Researchers measured SiC (ceramic, densely sintered, highest reported value, 298 K) and found that its thermal conductivity is 270 W/(m K).
Researchers measured Al2O3 (ceramic, engineering ceramic) and found that its thermal conductivity is 30 W/(m K).
Researchers measured CaF2 (crystal 1 of 2, 383 K) and found that its thermal conductivity is 7.1 W/(m K).
Researchers measured BeO (ceramic, 99.25% BeO, about 95% dense, 473 K) and found that its thermal conductivity is 197 W/(m K).
When Al2O3 (ceramic, 99.5% purity, density 3880 kg/m3, 300 K) is measured, the thermal conductivity is 36 W/(m K).
Researchers measured Al (fcc, commercial-purity aluminium (1xxx series), 298 K) and found that its thermal conductivity is 221.9 W/(m K).
When Si (film, undoped polycrystalline LPCVD thin film, unpatterned, grains below 100 nm) is measured, the thermal conductivity is 10.5 W/(m K).
Researchers measured TiO2 (rutile, along a, 422 K) and found that its thermal conductivity is 5.54 W/(m K).